Ge3N4 (amorphous, film, vapor deposited) was studied experimentally, and its breakdown field equals 0.85 MV/cm.
Si (doping 1e17 to 1e18 cm-3, 300 K) was studied experimentally, and its breakdown field equals 0.25 MV/cm.